[measured] LaNiC2 (Amm2, CeNiC2 type): superconducting temperature = 2.7 K
[measured] NbB2 (P6/mmm, AlB2 type, also reported non-superconducting): superconducting temperature = 0.62 K
[measured] Al: superconducting temperature = 1.182 K
[measured] PrFeAsO0.7: superconducting temperature = 42 K
[measured] SmFeAsO0.85F0.15 (polycrystal, fluorine content as listed, sintered at 1160 C): superconducting temperature = 43 K
[measured] AgInSnSbPbTe5 (Fm-3m, NaCl type, onset): superconducting temperature = 1.4 K
[measured] Bi2Sr2CaCu2O8 (ceramic, Bi2212, approximate maximum, optimised oxygen content, nominal cation composition): superconducting temperature = 95 K
[measured] YBa2Cu3O6.55 (transition midpoint): superconducting temperature = 40 K
[measured] NaFeAs (P4/nmm, anti-PbFCl structure, Na-deficient): superconducting temperature = 15 K
[measured] YbAlB4 (β): superconducting temperature = 0.08 K
[measured] ErRh4B4 (Ccce, orthorhombic LuRh4B4 type): superconducting temperature = 4.3 K
[measured] Fe0.05Ni0.05Zr0.9 (approximate value): superconducting temperature = 3.9 K